Experimental results

compound & method & work of adhesion [J/m²] \\
\hline
H2O (ice, liquid metal, KOH-doped ice, with Hg, 263 K) & experiment & 0.29 \\
BN (cubic, liquid metal, with In, 1273 K) & experiment & 0.3 \\
C (graphite, liquid metal, with Ti, 2073 K) & experiment & 2.92 \\
SiC (ceramic, liquid metal, hot-pressed SiC, with Cu, 1408 K) & experiment & 0.036 \\
Mo2B5 (liquid metal, argon, with Co) & experiment & 3.46 \\
C (graphite, liquid metal, with Sn, 1273 K) & experiment & 0.07 \\
Al2O3 (liquid metal, at metal's melting point, with Au) & experiment & 0.265 \\
TiC (ceramic, liquid metal, reactive wetting, after 120 min in argon, with Al0.983Cu0.017, 1273 K) & experiment & 1.571 \\
HfB2 (liquid metal, in argon, with Ni) & experiment & 1.43 \\
SiO2 (liquid metal, in high vacuum, with Au, 1373 K) & experiment & 0.246 \\
Al2O3 (solid metal, with Fe) & experiment & 0.8 \\
C (diamond, liquid metal, approximate value, with Cu) & experiment & 0.2 \\